Values from experiment

- Pt (recommended value): vacancy formation energy (lab-measured) 1.51 eV
- Cu (joint single-Arrhenius fit; disputed, for Cu): vacancy formation energy (lab-measured) 1.19 eV
- Mo (for Mo): vacancy formation energy (lab-measured) 3.2 eV
- Al (fcc): vacancy formation energy (lab-measured) 0.69 eV
- C (P63/mmc, graphite, for C): vacancy formation energy (lab-measured) 7 eV
- Al (for Al): vacancy formation energy (lab-measured) 0.7 eV
- Cd (hcp): vacancy formation energy (lab-measured) 0.42 eV
- Pb (Fm-3m, fcc): vacancy formation energy (lab-measured) 0.53 eV
- Mg (P63/mmc, hcp, one of two values listed): vacancy formation energy (lab-measured) 0.79 eV
- Sn (β): vacancy formation energy (lab-measured) 0.51 eV
- Au: vacancy formation energy (lab-measured) 1.01 eV
- Ta (from non-linear high-temperature specific heat): vacancy formation energy (lab-measured) 2.9 eV
- Cu (formation entropy assumed 1.5k): vacancy formation energy (lab-measured) 1.17 eV
- Ag (fcc, monovacancy): vacancy formation energy (lab-measured) 1.1 eV
- Ag (for Ag): vacancy formation energy (lab-measured) 1.16 eV
- CuAu (disordered alloy): vacancy formation energy (lab-measured) 1 eV
- Ni (fcc, for Ni): vacancy formation energy (lab-measured) 1.6 eV
- Au (fcc, monovacancy): vacancy formation energy (lab-measured) 0.94 eV
- Ni (monovacancy, trapping model analysis): vacancy formation energy (lab-measured) 1.72 eV
- Mo (bcc): vacancy formation energy (lab-measured) 3.1 eV
- Ag: vacancy formation energy (lab-measured) 1.06 eV
- Au (near melting point, for Au): vacancy formation energy (lab-measured) 0.94 eV
- Cu: vacancy formation energy (lab-measured) 1.28 eV
- Au (fcc): vacancy formation energy (lab-measured) 0.96 eV
- Pt (Fm-3m, fcc, monovacancy, from mono- and divacancy analysis of self-diffusion): vacancy formation energy (lab-measured) 1.49 eV
- Fe0.5Ni0.5 (same value reported for 50-94% Ni): vacancy formation energy (lab-measured) 1.8 eV